Values from experiment

composition & method & bond length [Å] \\
\hline
ScCl (R-3m, for Sc-Cl) & experiment & 2.59 \\
Al2SiO5 (P-1, kyanite, mean over six-coordinated Al1 site, for Al-O) & experiment & 1.902 \\
SrSn(PO4)2 (C2/c, shortest of several distances, for P-O, 298 K) & experiment & 1.502 \\
PuRu (Pm-3m, CsCl type, for Pu-Ru) & experiment & 2.91 \\
Ni12P5 (I4/m, shortest of several Ni-P distances, for Ni-P) & experiment & 2.24 \\
HF (solid, hydrogen-bonded F-H...F distance in zigzag chains, for F-F) & experiment & 2.49 \\
Mg(PO2Cl2)2(POCl3)2 (P-1, P(4)-Cl(9), PO2Cl2 group, for P-Cl) & experiment & 2.01 \\
La2Ni7 (P63/mmc, powder, Ce2Ni7 type, for La-Ni) & experiment & 2.85 \\
RbMnCl3(H2O)2 (P-1, β, for Mn-O) & experiment & 2.228 \\
Li2RhF6 (for Rh-F) & experiment & 1.903 \\
ThB6 (Pm-3m, CaB6 type, for Th-B) & experiment & 3.028 \\
InMo6S8 (R-3, rhombohedral, shortest intracluster distance, within Mo3 triangle, for Mo-Mo) & experiment & 2.702 \\
Gd12I17C6 (for C-C) & experiment & 1.44 \\
PtSb (NiAs type, for Pt-Sb) & experiment & 2.75 \\
Sr (γ, bcc, for Sr-Sr, 887 K) & experiment & 4.2 \\
CaGeO3 (perovskite, average, 12-coordinated Ca, for Ca-O) & experiment & 2.65 \\
Gd2Cl2C2 (monoclinic, within C2 unit, for C-C) & experiment & 1.33 \\
MnSiO3 (clinopyroxene, tetrahedron mean, site SiB, for Si-O) & experiment & 1.637 \\
KMgF3 (Pm-3m, cubic, for Mg-F) & experiment & 2 \\
Cl2 (solid, intramolecular bond in the solid, for Cl-Cl, 160 K) & experiment & 1.979 \\
BN (hexagonal, graphite type, for B-N) & experiment & 1.45 \\
Rb9O2 (P21/m, mean, Rb coordinated by one O, for Rb-O) & experiment & 2.7 \\
Nb6Cl14 (orthorhombic, centrifugal Cl, shorter of two types, for Nb-Cl) & experiment & 2.58 \\
TiO2 (I41/amd, anatase, for Ti-O) & experiment & 1.9374 \\
N4S4F4 (longer of two S-N bonds in ring, for S-N) & experiment & 1.66 \\
RbNiF3 (hexagonal BaTiO3 type, Rb(I) site, mean of 12 neighbours, for Rb-F) & experiment & 2.98 \\
UIr2 (Fd-3m, MgCu2 type (C15), for U-U, 293 K) & experiment & 3.2515 \\
Mo (for Mo-Mo, 298 K) & experiment & 2.725 \\
AgCl (Fm-3m, NaCl type, for Ag-Cl) & experiment & 2.79 \\
TeCl4 (short primary bond, Te1 site, for Te-Cl) & experiment & 2.31 \\
K6LiFe23S26Cl (Pm-3m, djerfisherite, for K-Cl) & experiment & 3.1 \\
TiO2 (P42/mnm, rutile, shortest Ti-O distance, for Ti-O) & experiment & 1.945 \\